{"formula": "ZnFe2O4 (Fd-3m, spinel, for Fe, 4.2 K)", "source": "experimental", "hyperfine field [kOe]": 502}
{"formula": "CaFeO3 (perovskite, Fe5+ site, for Fe, 4.2 K)", "source": "experimental", "hyperfine field [kOe]": 279}
{"formula": "Mn2Sn (approximate, field positive, for Sn)", "source": "experimental", "hyperfine field [kOe]": 200}
{"formula": "CuCr2Te4 (Fd-3m, spinel, for Te, 77 K)", "source": "experimental", "hyperfine field [kOe]": 181}
{"formula": "Eu0.5Y1.5PdSi3 (powder, R2 site, for Eu, 2 K)", "source": "experimental", "hyperfine field [kOe]": 301}
{"formula": "Yb2(SO4)3(H2O)8 (paramagnetic, slow relaxation, for Yb, 4.2 K)", "source": "experimental", "hyperfine field [kOe]": 2620}
{"formula": "Fe2O3 (alpha, for Fe, 300 K)", "source": "experimental", "hyperfine field [kOe]": 515}
{"formula": "Sm3Fe5O12 (Ia-3d, garnet, dilute 151Eu on Sm sites from 151Sm source, one of three fields, for Eu, 4.2 K)", "source": "experimental", "hyperfine field [kOe]": 634}
{"formula": "Fe (dilute 133Cs impurity from implanted 133Xe, high-field (substitutional) site, for Cs, 4.2 K)", "source": "experimental", "hyperfine field [kOe]": 280}
{"formula": "CoFe2Se4 (higher-field site of two Fe sites, magnetically ordered, for Fe)", "source": "experimental", "hyperfine field [kOe]": 115}
{"formula": "PdMnSb (F-43m, powder, C1_b, Sb site, approximate value, for Sb)", "source": "experimental", "hyperfine field [kOe]": 300}
{"formula": "Fe40Ni39SnB20 (amorphous, most probable field of distribution, for Sn, 77 K)", "source": "experimental", "hyperfine field [kOe]": 38}